Measured properties

According to lab measurements, YBa2Cu3O7 (ceramic, orthorhombic, 4p, relative to Fermi level, oxygen content 7-δ, for Y, 298 K) has a core-level binding energy of 24 eV.

According to lab measurements, K2BeF4 (powder, 2p3/2, relative to vacuum, charging-corrected with C 1s = 290.0 eV, for K) has a core-level binding energy of 298.5 eV.

According to lab measurements, MgO (O 1s, for O) has a core-level binding energy of 530.5 eV.

According to lab measurements, La (4d5/2, for La) has a core-level binding energy of 102.5 eV.

In the laboratory, Er (3p3/2, for Er) shows a core-level binding energy of 1812 eV.

In the laboratory, Al2O3 (Al 2p, surface layer on corroded Cu-Ni-Al alloy, for Al) shows a core-level binding energy of 75.89 eV.

According to lab measurements, FeSO4 (O 1s, C 1s reference 285 eV, for O) has a core-level binding energy of 532.4 eV.

In the laboratory, Pt (O2 (5p1/2), for Pt) shows a core-level binding energy of 66 eV.

According to lab measurements, MnO2 (2p3/2, for Mn) has a core-level binding energy of 642.2 eV.

In the laboratory, Yb2O3 (film, 4d multiplet, 1st of 5 peaks, surface oxide on Yb metal, for Yb) shows a core-level binding energy of 186 eV.

According to lab measurements, SnO2 (film, Sn 3d5/2, ALD film, C 1s reference at 285.0 eV, for Sn) has a core-level binding energy of 486.5 eV.

According to lab measurements, Ti3SiC2 (2p, lower-energy peak of doublet, for Ti) has a core-level binding energy of 454.5 eV.

In the laboratory, FeCo2O4 (spinel, O 1s, lattice oxygen component, for O) shows a core-level binding energy of 529.7 eV.

According to lab measurements, BaTiO3 (5p1/2, O 1s set at 531.0 eV, for Ba) has a core-level binding energy of 16.7 eV.

According to lab measurements, Y (Y 3d5/2, for Y) has a core-level binding energy of 156 eV.

In the laboratory, Ga (Ga 2p3/2, for Ga) shows a core-level binding energy of 1116.6 eV.

According to lab measurements, (NH4)2TeCl6 (3d5/2, for Te) has a core-level binding energy of 576.9 eV.

According to lab measurements, Ti2O3 (2p1/2, for Ti) has a core-level binding energy of 462 eV.

According to lab measurements, CsPbBr3 (film, cubic perovskite, 3d5/2, for Cs) has a core-level binding energy of 724.5 eV.

According to lab measurements, BaSO4 (4p3/2, for Ba) has a core-level binding energy of 180 eV.

According to lab measurements, LiNbO3 (R3c, 2s, Ti-diffused surface after Ar+ etching, C1s = 284.58 eV, for O) has a core-level binding energy of 23.08 eV.

In the laboratory, As (3p3/2, for As) shows a core-level binding energy of 141 eV.

According to lab measurements, FeS2 (S 2p, referenced to C 1s = 285.0 eV, for S) has a core-level binding energy of 162.6 eV.

In the laboratory, Gd2O3 (4s, for Gd) shows a core-level binding energy of 376 eV.

According to lab measurements, Pm (4d5/2, for Pm) has a core-level binding energy of 120 eV.

According to lab measurements, Cu3BiS3 (4f7/2, before surface cleaning, for Bi) has a core-level binding energy of 157.89 eV.

In the laboratory, MoO2 (3p3/2, minor Mo3+ component, for Mo) shows a core-level binding energy of 393.4 eV.

In the laboratory, CaCrO4 (2p3/2, for Ca) shows a core-level binding energy of 347.3 eV.

According to lab measurements, Cd (4s, for Cd) has a core-level binding energy of 109.4 eV.

According to lab measurements, Al2SiO5 (sillimanite, 2p, for Al) has a core-level binding energy of 74.58 eV.

In the laboratory, Ru (Ru 3d3/2, for Ru) shows a core-level binding energy of 284.3 eV.

In the laboratory, Fe2O3 (Fe 2p3/2, in corrosion product on steel, for Fe) shows a core-level binding energy of 710.6 eV.